Al2O3 (sapphire, at 9.7 GHz, in the basal plane) was studied experimentally, and its static permittivity equals 9.389.
As measured, Hf0.45Zr0.55O2 (film, approximate, ALD film with tuned oxygen vacancies near morphotropic phase boundary, 1 kHz, 298 K) is found to have a static permittivity of 67.
As measured, KNbO3 (orthorhombic, unclamped, along z, 298 K) is found to have a static permittivity of 55.
Sr0.25Ba0.75Nb2O6 (tungsten bronze, at 0.01 MHz, along c, 298 K) was studied experimentally, and its static permittivity equals 250.
Pb(Zr0.49Ti0.51)0.94Mn0.021Sb0.016Dy0.008W0.014O3 (P4mm, ceramic, tetragonal perovskite, at 1 kHz, ceramic of density 7.05 g/cm3, 298 K) was studied experimentally, and its static permittivity equals 680.
PbMn0.5Nb0.5O3 (perovskite, 350 K) was studied experimentally, and its static permittivity equals 930.
As measured, H2O (ice, annealed, in the basal plane, 195.05 K) is found to have a static permittivity of 125.9.
HfS2 (P-3m1, CdI2 type, in the basal plane, 298 K) was studied experimentally, and its static permittivity equals 20.5.
Dy2O3 (cubic, bulk value) was studied experimentally, and its static permittivity equals 13.1.
Ca0.65Nd0.35Ti0.65Ga0.35O3 (ceramic, at microwave frequency) was studied experimentally, and its static permittivity equals 45.
As measured, LiNbO3 (constant stress, in the basal plane) is found to have a static permittivity of 85.2.
As measured, Ta2O5 (film, anodic oxide film) is found to have a static permittivity of 27.